By experiment, one obtains for Ca3Al2O6 (incongruent) a melting point of 1535 °C.

Measurements on Fe yield a melting point of 1526 °C.

Measurements on KPb2Cl5 yield a melting point of 440 °C.

Measurements on PtAl yield a melting point of 1554 °C.

Measurements on Mn5Si3 (P63/mcm, D8_8, Mn5Si3 type) yield a melting point of 1280 °C.

By experiment, one obtains for WOF4 (triple point) a melting point of 104.7 °C.

Measurements on Pt2Si (P-62m, Fe2P type) yield a melting point of 1100 °C.

By experiment, one obtains for Cl2 (solid, freezing point) a melting point of -100.98 °C.

By experiment, one obtains for CeAl4 (incongruent, peritectic decomposition) a melting point of 1250 °C.

By experiment, one obtains for Ag0.4Pd0.6 (solidus) a melting point of 1290 °C.

By experiment, one obtains for ZrC a melting point of 3521 °C.

By experiment, one obtains for Ca5SiP2O12 a melting point of 1760 °C.

By experiment, one obtains for K3TiCl6 a melting point of 760 °C.

By experiment, one obtains for KTaCl6 a melting point of 410 °C.

By experiment, one obtains for P (red) a melting point of 579.2 °C.

By experiment, one obtains for Na2S a melting point of 1170 °C.